Reported measurements

Experiment gives TeO2 (α) a melting point of 733 °C. Experiment gives KBrO3 (trigonal, decomposition listed at 370 C) a melting point of 434 °C.